[measured] TiC (fcc): thermal conductivity = 17.2 W/(m K)
[measured] LiYF4 (I41/a, scheelite, along c, 300 K): thermal conductivity = 7.2 W/(m K)
[measured] Tm (300 K): thermal conductivity = 16.8 W/(m K)
[measured] BaTiO3 (250 K): thermal conductivity = 4.8 W/(m K)
[measured] ThO2 (sample density 9110 kg/m3, not fully dense, 300 K): thermal conductivity = 13 W/(m K)
[measured] Zn (hcp): thermal conductivity = 112.2 W/(m K)
[measured] Fe3O4 (298 K): thermal conductivity = 7.2 W/(m K)
[measured] BeO (approximate, fairly pure crystal, 298 K): thermal conductivity = 400 W/(m K)
[measured] Cu2O (cuprite, 299 K): thermal conductivity = 5.58 W/(m K)
[measured] LiF (300 K): thermal conductivity = 14.2 W/(m K)
[measured] Ge (diamond cubic): thermal conductivity = 58.3 W/(m K)
[measured] Si3N4 (ceramic, 298 K): thermal conductivity = 25 W/(m K)
[measured] Zn (pure, 273 K): thermal conductivity = 112.7 W/(m K)
[measured] SiO2 (amorphous, 250 K): thermal conductivity = 1.28 W/(m K)
[measured] Ga (along a, 200 K): thermal conductivity = 42 W/(m K)
[measured] Gd (P63/mmc, hcp, 293 K): thermal conductivity = 8.8 W/(m K)
[measured] Fe2SiO4 (673 K): thermal conductivity = 2.5 W/(m K)
[measured] C (film, diamond, CVD diamond): thermal conductivity = 400 W/(m K)
[measured] TaN: thermal conductivity = 5.5 W/(m K)
[measured] Ta (normal state, typical, depends on purity, 1 K): thermal conductivity = 11 W/(m K)
[measured] ZrO2 (at theoretical density, 873 K): thermal conductivity = 2.1 W/(m K)
[measured] MoS2 (monolayer, 300 K): thermal conductivity = 62.2 W/(m K)
[measured] Cu2O (Pn-3m, cuprite, 299 K): thermal conductivity = 5.58 W/(m K)
[measured] Si3N4 (ceramic, β, hot-pressed without additives, porosity below 2%, 800 K): thermal conductivity = 22 W/(m K)
[measured] BeAl2O4 (alexandrite (chrysoberyl), Cr-doped): thermal conductivity = 23 W/(m K)
[measured] CdTe (cubic, 250 K): thermal conductivity = 8.2 W/(m K)
[measured] Ti (polycrystal, commercially pure, ASTM grade 4, max 0.40 wt% O, 298 K): thermal conductivity = 17 W/(m K)
[measured] Si3N4: thermal conductivity = 43 W/(m K)
[measured] AlN (ceramic, commercial substrate ceramic): thermal conductivity = 170 W/(m K)
[measured] SiC (ceramic, 293 K): thermal conductivity = 150 W/(m K)
[measured] Al2O3 (ceramic, 99.5% pure alumina, 423 K): thermal conductivity = 25 W/(m K)
[measured] Cu (73 K): thermal conductivity = 537 W/(m K)